composition & method & microindentation hardness [GPa] \\
\hline
HfSi2 (load 0.5 N) & experiment & 9.3 \\
Ti5Si3 & experiment & 9.9 \\
Ni (film, electrodeposited from sulfamate bath at 4 A/dm2, 14-16 um thick, no additives) & experiment & 2.4 \\
B4C & experiment & 48 \\
CdSe & experiment & 1.3 \\
Ag (film, electroplated coating material) & experiment & 0.63 \\
WB (load 0.5 N, 298 K) & experiment & 36 \\
CuI (F-43m, zincblende) & experiment & 0.19 \\
TiC (cubic) & experiment & 28 \\
YbB6 (load 1.0 N, 298 K) & experiment & 26 \\
BN (cubic) & experiment & 50 \\
ZrB (fcc) & experiment & 36 \\
Al4SiO8 (Pbam, mullite, approximate, no anisotropy between (010) and (001), 573 K) & experiment & 13 \\
Al2O3 (ceramic, about 0% porosity) & experiment & 24 \\
AlP & experiment & 5.5 \\
TaSi2 & experiment & 14 \\
W2B (tetragonal) & experiment & 24 \\
VB2 & experiment & 28 \\
FeO (wustite, approximate value) & experiment & 4.3 \\
TiB2 (ceramic, hot-pressed, 98% dense, load 9.8 N, 296 K) & experiment & 26 \\
TiB2 (P6/mmm, C32) & experiment & 34 \\
W & experiment & 3.2 \\
TiB2 (ceramic, hot-pressed, 98% dense, load 9.8 N, 873 K) & experiment & 12 \\